Reported measurements

As measured, Si (thermal gap, extrapolated to 0 K, Hall effect and conductivity, 0 K) is found to have a band gap of 1.12 eV.
CdS (P63mc, wurtzite, direct, 298 K) was studied experimentally, and its band gap equals 2.48 eV.
As measured, AsI3 (R-3, indirect, optical absorption, 293 K) is found to have a band gap of 2.08 eV.
As measured, Cs2AgTlCl6 (double perovskite, direct, parity-forbidden transition) is found to have a band gap of 1.96 eV.
As measured, ZnS (bulk (large) crystals) is found to have a band gap of 3.65 eV.
As measured, Li2BaGeS4 (tetragonal) is found to have a band gap of 3.66 eV.
PbSe (Fm-3m, rocksalt, direct, 373 K) was studied experimentally, and its band gap equals 0.31 eV.
ZnTe (77 K) was studied experimentally, and its band gap equals 2.38 eV.
As measured, Pb2Ge(SeO3)4 (monoclinic) is found to have a band gap of 4.1 eV.
As measured, ZrO2 (film) is found to have a band gap of 5.7 eV.
As measured, GaAs0.8P0.2 (film, solar cell absorber layer on GaAs substrate) is found to have a band gap of 1.69 eV.
As measured, InAs (direct, bulk, 298 K) is found to have a band gap of 0.35 eV.
As measured, ZnS (approximate) is found to have a band gap of 3.77 eV.
As measured, Lu2O3 is found to have a band gap of 5.5 eV.
CsPtI3 (film, perovskite) was studied experimentally, and its band gap equals 2.62 eV.
As measured, CaF2 is found to have a band gap of 12.2 eV.
Cu2GeSe3 (thermal gap) was studied experimentally, and its band gap equals 0.8 eV.
AlN (film, ion-beam deposited at room temperature) was studied experimentally, and its band gap equals 6.3 eV.
As measured, Cu2FeSnS4 (film, sprayed and sulfurized) is found to have a band gap of 1.46 eV.
As measured, RuS2 is found to have a band gap of 1.4 eV.
CdGeAs2 was studied experimentally, and its band gap equals 0.53 eV.
Ho2O3 (cubic) was studied experimentally, and its band gap equals 5.3 eV.
Si (Fd-3m, diamond, approximate) was studied experimentally, and its band gap equals 1.2 eV.
As measured, AlP (F-43m, zincblende, indirect, 4 K) is found to have a band gap of 2.52 eV.
Cu3B2O6 was studied experimentally, and its band gap equals 2.16 eV.
SiC (F-43m, 3C, indirect, 298 K) was studied experimentally, and its band gap equals 2.4 eV.
Se (amorphous, film) was studied experimentally, and its band gap equals 2.2 eV.
AlP (indirect, Γ to X, 300 K) was studied experimentally, and its band gap equals 2.48 eV.
As measured, ZnO (298 K) is found to have a band gap of 3.36 eV.
As measured, GaAs (0 K value from Varshni fit to temperature dependence, 0 K) is found to have a band gap of 1.52 eV.
ReSi2 (thermal gap extrapolated to 0 K, from resistivity above 500 K, intrinsic resistivity, 0 K) was studied experimentally, and its band gap equals 0.13 eV.
As measured, Se (direct, 0 K) is found to have a band gap of 1.95 eV.